Fe75P6B19 (ε1 (tetragonal)) by measurement -> saturation moment per atom 1.59 μB